Values from experiment

Ca2ZnGe2O7 (P-421m, melilite type, high-temperature polymorph, average structure of incommensurate phase) was studied experimentally, and its unit cell equals a = 7.95 Å, c = 5.186 Å.

As measured, Hf2Al (I4/mcm, CuAl2 type) is found to have a unit cell of a = 6.785 Å, c = 5.385 Å.

Cs2LiPrCl6 (Fm-3m, elpasolite (cubic K2NaAlF6 type)) was studied experimentally, and its unit cell equals a = 10.651 Å.

As measured, PbBi2S4 (galenobismutite, Pnma setting) is found to have a unit cell of b = 4.08 Å, c = 14.49 Å.

KNaSiF6 (heklaite) was studied experimentally, and its unit cell equals a = 9.339 Å, b = 5.503 Å, c = 9.796 Å.

As measured, Ba2HgS3 is found to have a unit cell of a = 8.931 Å, b = 4.357 Å, c = 17.257 Å.

As measured, FeIn2S4 (Fd-3m, indite, disordered cation model) is found to have a unit cell of a = 10.618 Å.

Nd4GeO8 (M type, orthorhombic) was studied experimentally, and its unit cell equals a = 7.475 Å, b = 5.727 Å, c = 17.927 Å.

As measured, FeOOH (lepidocrocite) is found to have a unit cell of a = 3.88 Å, b = 12.54 Å, c = 3.07 Å.

As measured, Mg3Bi2 (P-3m1, D5_2 type) is found to have a unit cell of a = 4.68 Å, c = 7.42 Å.

As measured, I (axis setting with molecular layers normal to a) is found to have a unit cell of b = 9.793 Å, c = 4.79 Å.

As measured, Li2NiPO4F (orthorhombic) is found to have a unit cell of c = 10.846 Å.

As measured, K2CaCo(NO2)6 (J2_1 or related cubic structure) is found to have a unit cell of a = 10.19 Å.

As measured, CuNd3GeS7 (hexagonal) is found to have a unit cell of c = 5.794 Å.

As measured, CoP3Si3 is found to have a unit cell of a = 5.848 Å, b = 5.702 Å, c = 12.75 Å.

Lu (P63/mmc, α, hcp) was studied experimentally, and its unit cell equals a = 3.503 Å, c = 5.551 Å.

PuSi2 (I41/amd, α, ThSi2 type) was studied experimentally, and its unit cell equals a = 3.98 Å.

As measured, PbTiO3 (tetragonal perovskite (E2_1)) is found to have a unit cell of a = 3.9 Å, c = 4.14 Å.

As measured, Sr2CaIrO6 (double perovskite) is found to have a unit cell of a = 5.78 Å, b = 5.83 Å, c = 8.2 Å.

As measured, BaCo1.2Ti1.2Fe9.6O19 (P63/mmc, ceramic, M-type hexaferrite, sintered with 3 wt% Bi2O3 and 0.75 wt% Nb2O5) is found to have a unit cell of a = 5.895 Å, c = 23.238 Å.

LaAlO3 (rhombohedral, hexagonal cell) was studied experimentally, and its unit cell equals a = 5.365 Å, c = 13.11 Å.

As measured, TiSi2 (C54) is found to have a unit cell of c = 8.551 Å.

VH1.93 (cubic) was studied experimentally, and its unit cell equals a = 4.26 Å.

As measured, Th2Co17 (Th2Fe17 type, monoclinic) is found to have a unit cell of a = 9.62 Å, b = 8.46 Å, c = 6.32 Å.